Measurements on Mg0.8Fe0.2SiO3 (orthorhombic pyroxene, 298 K) yield an elastic constant C22 of 160.5 GPa.

By experiment, one obtains for U (α, 298 K) an elastic constant C22 of 198.57 GPa.

By experiment, one obtains for NH4LiSO4 (285.15 K) an elastic constant C22 of 44.31 GPa.

By experiment, one obtains for Co2SiO4 (500 K) an elastic constant C22 of 190.5 GPa.

By experiment, one obtains for MgSO4(H2O)7 (orthorhombic, 298 K) an elastic constant C22 of 28.8 GPa.

By experiment, one obtains for LiNbO3 an elastic constant C22 of 204 GPa.

By experiment, one obtains for RbTiOPO4 an elastic constant C22 of 142 GPa.

Measurements on SbSI (paraelectric (phase I), constant electric displacement, 295 K) yield an elastic constant C22 of 32.7 GPa.

By experiment, one obtains for BiB3O6 (α, 298 K) an elastic constant C22 of 47 GPa.

Measurements on NH4LiSO4 (II, 295.15 K) yield an elastic constant C22 of 44.22 GPa.

By experiment, one obtains for U (α-U) an elastic constant C22 of 199 GPa.

By experiment, one obtains for Na0.44Ca0.56Al1.56Si2.44O8 (plagioclase) an elastic constant C22 of 172 GPa.

By experiment, one obtains for Fe2SiO4 (fayalite (olivine), adiabatic, recommended from several dynamic techniques, 298 K) an elastic constant C22 of 168 GPa.

By experiment, one obtains for KMg3AlSi3O10(OH)2 (phlogopite) an elastic constant C22 of 179 GPa.

By experiment, one obtains for Fe2SiO4 (fayalite, 440 K) an elastic constant C22 of 166.1 GPa.

Measurements on MgSiO3 (perovskite) yield an elastic constant C22 of 528 GPa.